[measured] Nb2O5 (1.5 to 150 K): Curie-Weiss temperature = 0 K
[measured] YbCoGaO4 (R-3m, in the basal plane): Curie-Weiss temperature = -56 K
[measured] CoCl2 (hexagonal layered): Curie-Weiss temperature = 38 K
[measured] SrFe4Sb12 (Im-3, filled skutterudite): Curie-Weiss temperature = 53 K
[measured] Li0.1Mn0.9Se: Curie-Weiss temperature = 55 K
[measured] FeF2 (P42/mnm): Curie-Weiss temperature = -117 K
[measured] MnF2 (bct magnetic-ion lattice): Curie-Weiss temperature = -82 K
[measured] MgNi1.2Zn0.8 (Fd-3m, MgCu2 type, from interpolated susceptibility data, 81-293 K, no diamagnetic correction): Curie-Weiss temperature = -810 K
[measured] Ti0.220Co0.242Ga0.538: Curie-Weiss temperature = 32 K
[measured] Pr0.4Dy0.6Al2: Curie-Weiss temperature = 46 K
[measured] EuSe (Fm-3m, NaCl type): Curie-Weiss temperature = 9 K
[measured] Gd3Al2: Curie-Weiss temperature = 285 K
[measured] HoCuAl (Fe2P type): Curie-Weiss temperature = 13 K
[measured] Dy3Ga5O12 (Ia-3d, garnet, liquid-helium temperature fit with constant term 0.14 emu/mol): Curie-Weiss temperature = -0.05 K
[measured] YMnO3 (P63cm, hexagonal): Curie-Weiss temperature = -475 K
[measured] ErNi0.90Al1.10 (P-62m, Fe2P type): Curie-Weiss temperature = 0 K
[measured] Eu0.8Nd0.2O0.8N0.2 (Fm-3m, NaCl type): Curie-Weiss temperature = 74 K
[measured] U0.5Ho0.5Ga2 (P6/mmm, AlB2 type): Curie-Weiss temperature = 15.5 K
[measured] Nd3Ga5SiO14 (P321, langasite, Curie-Weiss fit 50-300 K): Curie-Weiss temperature = -52 K
[measured] YbNiB4 (along c): Curie-Weiss temperature = -96 K
[measured] MnF4 (90 to 295 K): Curie-Weiss temperature = -10 K
[measured] Bi1.576Fe0.8070Nb1.370O7 (Fd-3m, pyrochlore, Curie-Weiss behaviour above 150 K): Curie-Weiss temperature = -164 K
[measured] NpSb2 (Cmce, LaSb2 type): Curie-Weiss temperature = -19 K
[measured] FeSc2S4 (Fd-3m, spinel, approximate value): Curie-Weiss temperature = -45 K
[measured] PrAs (Fm-3m, NaCl type): Curie-Weiss temperature = -6 K
[measured] Dy (P63/mmc, α (hcp), polycrystal or directional average): Curie-Weiss temperature = 153 K
[measured] Al70Pd20Mn10 (quasicrystalline, annealed, fit above 250 K): Curie-Weiss temperature = 198.1 K
[measured] Tb (α, polycrystal or average): Curie-Weiss temperature = 224 K
[measured] K3Fe(CN)6: Curie-Weiss temperature = -57 K
[measured] Co0.561Ga0.439 (slow-cooled): Curie-Weiss temperature = 105 K
[measured] HoPd3S4 (Pm-3n, NaPt3O4 type): Curie-Weiss temperature = -10 K
[measured] NdZn2 (Imma, KHg2 type): Curie-Weiss temperature = 28 K